Measured properties

B2O3 (crystallised powder, 296.6 K) was studied experimentally, and its heat capacity equals 62.65 J/(mol K). Mg (298.16 K) was studied experimentally, and its heat capacity equals 24.85 J/(mol K). As measured, CuSeO3 (Pbca, orthorhombic, 298 K) is found to have a heat capacity of 97.8 J/(mol K). Be3Al2Si6O18 (beryl) was studied experimentally, and its heat capacity equals 445.1 J/(mol K). As measured, In (face-centered tetragonal, 298 K) is found to have a heat capacity of 27.4 J/(mol K). PbBr2 (273 K) was studied experimentally, and its heat capacity equals 77.1 J/(mol K). As measured, WO2Cl2 (Immm, 298.15 K) is found to have a heat capacity of 104.4 J/(mol K). Be (mean over range, 273 to 319 K) was studied experimentally, and its heat capacity equals 15 J/(mol K). Pb3O4 (tetragonal, 298 K) was studied experimentally, and its heat capacity equals 147.02 J/(mol K). As measured, Rh (from tabulated Cp(T) polynomial fit, 298 K) is found to have a heat capacity of 25.324 J/(mol K). As measured, NiWO4 (298 K) is found to have a heat capacity of 121.6 J/(mol K). P (α white, 298 K) was studied experimentally, and its heat capacity equals 23.8 J/(mol K). As measured, NaCl (298 K) is found to have a heat capacity of 50.5 J/(mol K). FeCl2 (298 K) was studied experimentally, and its heat capacity equals 76.35 J/(mol K). Be3Al2Si6O18 (beryl, mean over range, 288 to 372 K) was studied experimentally, and its heat capacity equals 445.1 J/(mol K). Cu (Fm-3m, fcc, 298.15 K) was studied experimentally, and its heat capacity equals 24.435 J/(mol K). Na2SiO3 (293 K) was studied experimentally, and its heat capacity equals 120.61 J/(mol K). As measured, Co (hexagonal) is found to have a heat capacity of 25.2 J/(mol K). As measured, Zr (hexagonal) is found to have a heat capacity of 25.3 J/(mol K). Cu2Sb (298 K) was studied experimentally, and its heat capacity equals 76.6 J/(mol K). As measured, Au (298 K) is found to have a heat capacity of 25.38 J/(mol K). SiO2 (amorphous, wet fused silica (Type III)) was studied experimentally, and its heat capacity equals 47.4 J/(mol K). As measured, W (solid) is found to have a heat capacity of 25.4 J/(mol K). As measured, Ca10(PO4)6Cl2 (298 K) is found to have a heat capacity of 757.93 J/(mol K). As measured, Pt (mean over 0-100 C, 273 to 373 K) is found to have a heat capacity of 26.1 J/(mol K). As measured, Ti3O5 (298 K) is found to have a heat capacity of 151.48 J/(mol K). As measured, CaCl2 (Pnnm, orthorhombic C35, 298 K) is found to have a heat capacity of 72.61 J/(mol K). As measured, Co2SiO4 (Pnma, olivine, 298 K) is found to have a heat capacity of 133.4 J/(mol K). Sb (290 to 365 K) was studied experimentally, and its heat capacity equals 25.9 J/(mol K). Mn (complex bcc, 293 K) was studied experimentally, and its heat capacity equals 26.4 J/(mol K). AlH3 (298 K) was studied experimentally, and its heat capacity equals 40.2 J/(mol K). TiC (300 K) was studied experimentally, and its heat capacity equals 33.88 J/(mol K).